Values from experiment

BaGa2GeSe6 (trigonal, calculated from lattice parameters) by measurement -> density 5.2 g/cm³
LiF (cubic, 298 K) by measurement -> density 2.6 g/cm³
Co (solid at melting point, 1768 K) by measurement -> density 8.2 g/cm³
Na2CO3(H2O)10 (natron) by measurement -> density 1.4 g/cm³
As (rhomboedrisch) by measurement -> density 5.7 g/cm³
Yb (Im-3m, γ, bcc, phase stabilized by impurities, 1036 K) by measurement -> density 6.6 g/cm³
CoO(OH) by measurement -> density 4.7 g/cm³
TeO2 (Pbca, tellurite) by measurement -> density 5.9 g/cm³